ZnO (P63mc, film, wurtzite, sol-gel polycrystalline film, annealed at 800 C, optical transmittance) | experimental | optical gap 3.3 eV
Na0.873K0.027Ba0.1Nb0.855Sb0.045Ti0.1O3 (ceramic, direct-gap Tauc plot, UV-visible Tauc plot) | experimental | optical gap 3.3 eV
TeO2 (film, after 36 Gy gamma irradiation, thermally evaporated, 50 nm thick, direct allowed transition, optical absorption) | experimental | optical gap 3.5 eV
Sb0.14GaN (film, wurtzite, nominal target composition, sputtered at 400 °C, p-type) | experimental | optical gap 2.8 eV
Bi2S3 (film, RF-sputtered at 300 °C, no sulfur anneal above room temperature, Tauc plot) | experimental | optical gap 1.4 eV
Zn6S5Cl2 (orthorhombic) | experimental | optical gap 2.7 eV
ZnO (hydrothermal nanostructured sample, UV-visible absorption, 298 K) | experimental | optical gap 3.2 eV
ZnO (film, e-beam evaporated at 100 or 200 °C, 002 textured, unannealed, spectroscopic ellipsometry) | experimental | optical gap 3.2 eV
Ga2O3 (ε (κ), direct) | experimental | optical gap 4.9 eV
BiSBr (light polarised E perpendicular to c, in the basal plane) | experimental | optical gap 2.0 eV
Sn1.15S (Pnma, film, herzenbergite, orthorhombic, direct Tauc plot; sulfur-deficient film heated at 250 C, Tauc plot) | experimental | optical gap 1.8 eV
Ta2O5 (amorphous, film, ion-beam sputtered, after annealing in air, spectrophotometry) | experimental | optical gap 4.1 eV